Ni (polycrystal, quasistatic, commercial heat-exchanger material, 475 K) by measurement -> Young's modulus 197 GPa
Fe (annealed) by measurement -> Young's modulus 221 GPa
Pt (low-temperature limit) by measurement -> Young's modulus 183.54 GPa
Cu (fibre or wire) by measurement -> Young's modulus 108 GPa
Al18B4O33 (orthorhombic, whisker) by measurement -> Young's modulus 400 GPa
SiC (ceramic, hot pressed, typical value, 293 K) by measurement -> Young's modulus 450 GPa
Ta (polycrystal, powder metallurgy, read from smoothed curve) by measurement -> Young's modulus 188 GPa
Mo (polycrystal, stress relieved) by measurement -> Young's modulus 324 GPa
SiO2 (quartz, Z-cut) by measurement -> Young's modulus 97 GPa